{"formula": "Al3Mg2 (Fd-3m, β, congruent)", "source": "experimental", "melting point [°C]": 451}
{"formula": "VN (Fm-3m, rock salt (B1), melts with decomposition)", "source": "experimental", "melting point [°C]": 2050}
{"formula": "RbFe(SO4)2(H2O)12 (hydrate)", "source": "experimental", "melting point [°C]": 50}
{"formula": "Y (hexagonal)", "source": "experimental", "melting point [°C]": 1509}
{"formula": "Pr2SnS5 (orthorhombic, incongruent)", "source": "experimental", "melting point [°C]": 770}
{"formula": "EuBr2", "source": "experimental", "melting point [°C]": 702}
{"formula": "KFe(SO4)2 (in high SO2 atmosphere)", "source": "experimental", "melting point [°C]": 694}
{"formula": "Gd2O2S (trigonal, approximate)", "source": "experimental", "melting point [°C]": 2070}
{"formula": "Na2GeO3 (monoclinic)", "source": "experimental", "melting point [°C]": 1083}
{"formula": "LiSCN(H2O)2", "source": "experimental", "melting point [°C]": 34}
{"formula": "Na2HPO4(H2O)12", "source": "experimental", "melting point [°C]": 35.5}
{"formula": "BaBiBO4 (incongruent)", "source": "experimental", "melting point [°C]": 680}
{"formula": "Bi14Te6 (hedleyite, incongruent (peritectic))", "source": "experimental", "melting point [°C]": 312}
{"formula": "Bi2Te3 (approximate)", "source": "experimental", "melting point [°C]": 570}
{"formula": "Pr", "source": "experimental", "melting point [°C]": 932}
{"formula": "WB (β)", "source": "experimental", "melting point [°C]": 2800}